Measured properties

When Bi0.85Eu0.15FeO3 (ceramic, X-ray density, nominal composition, minor impurity phases present) is measured, the density is 8.335 g/cm³.

When Na1.2K2.8Al4Si14O36(H2O)14.4 (zeolite T) is measured, the density is 2.12 g/cm³.

When Ca1.7Mg0.3SiO4 (bredigite) is measured, the density is 3.29 g/cm³.

When Ni (commercially pure nickel 200, hardened) is measured, the density is 8.9 g/cm³.

When In2O3 (film, ion-beam sputtered at 1200 eV, 95.6% dense) is measured, the density is 6.81 g/cm³.

When Li2BaSnS4 (tetragonal, calculated from X-ray cell) is measured, the density is 3.52 g/cm³.

When CoSO4(H2O)5 (triclinic) is measured, the density is 2.2 g/cm³.

When La (hexagonal close packed, 298 K) is measured, the density is 6.145 g/cm³.